Values from experiment

MoSi2 (ceramic, sintered, about 5% porosity) | experimental | Young's modulus 406.9 GPa
Cu (Fm-3m, A1 (fcc)) | experimental | Young's modulus 129.45 GPa
CdSe | experimental | Young's modulus 50 GPa
ZrO2 (1363 K) | experimental | Young's modulus 132 GPa